Experimental results

compound, source, defect level above the valence band [eV]
"GaN (film, acceptor, C on N site, for C)", experimental, 0.85
"GaAs (acceptor, for Ni)", experimental, 0.2